| compound | Néel temperature [K], lab-measured |
|---|---|
| PrFeO3 (orthorhombic, Fe sublattice ordering, hydrothermal sample) | 706 |
| Cr97.855Fe2.145 (2.3 wt% Fe) | 260 |
| Tb (onset of spiral order) | 228 |
| Cr2O3 (R-3c, corundum) | 306.99 |
| LaFeO3 (Pnma, orthorhombic perovskite) | 738 |
| CsNiF3 | 2.6 |
| CuSeO4(H2O)5 (3-d ordering of chain copper subsystem) | 0.045 |
| PrMnO3 (perovskite) | 91 |
| Ce3Pd20Ge6 | 0.75 |
| PrB6 (approximate value) | 7 |
| LaCrO3 (G-type) | 290 |
| LaTiO3 (perovskite, canted antiferromagnet) | 125 |
| HoAs | 6 |
| CaCrO3 (orthorhombic perovskite, approximate) | 80 |
| Mn3P | 115 |
| PrBa2Cu3O6.44 (ceramic, tetragonal, Pr sublattice ordering; Cu sublattice orders near room temperature) | 9 |